Reported measurements

formula, source, formation enthalpy [kcal/mol]
KCl, experimental, -106
PbMoO4 (298 K), experimental, -249.9
Al4C3 (298 K), experimental, -51.55
Co(NH3)5NO2(NO3)2 (298 K), experimental, -260.2
"RbBr (Fm-3m, rock salt)", experimental, -94
"PbO (red, II)", experimental, -52.4
"BeCl2 (α, 298 K)", experimental, -117.1
Ca(IO3)2(H2O)6 (298 K), experimental, -664.6
Na2O2 (298 K), experimental, -123
Rb2O2, experimental, -107.05
NiCl2 (298 K), experimental, -73
Cu2SO5 (298 K), experimental, -223.8